Laboratory data

[lab-measured] Ni5P2 (LT, as-cast multiphase sample, about 1 at.% Sn): unit cell = a = 6.62 Å, c = 12.25 Å
[lab-measured] Ca(BO2)2 (Pbcn setting): unit cell = a = 11.6 Å, b = 4.29 Å, c = 6.21 Å
[lab-measured] K2Mo6Se6 (P63/m, Tl2Mo6Se6 type): unit cell = a = 9.05 Å, c = 4.49 Å
[lab-measured] CeIr4B4 (P42/n, NdCo4B4 type): unit cell = a = 7.64 Å, c = 3.97 Å
[lab-measured] Ni5P4 (P63mc, Ni5P4 type): unit cell = a = 6.8 Å
[lab-measured] Mg2SiO4 (olivine): unit cell = a = 4.75 Å, b = 10.2 Å, c = 5.99 Å
[lab-measured] Ba10(PO4)6CO3 (P63/m, apatite): unit cell = a = 10.2 Å, c = 7.65 Å
[lab-measured] Mn2O3 (Ia-3, D5_3): unit cell = a = 9.42 Å
[lab-measured] YBa2Cu2.82Zn0.18O6.84 (orthorhombic 1-2-3): unit cell = a = 3.82 Å, b = 3.89 Å, c = 11.67 Å
[lab-measured] PbSe (cubic, 298 K): unit cell = a = 6.12 Å
[lab-measured] TlAlF4 (H0_8): unit cell = a = 3.62 Å, c = 6.38 Å
[lab-measured] CoFe2O4: unit cell = a = 8.38 Å